- BN (F-43m, zincblende, 298 K): unit cell (experimental) a = 3.62 Å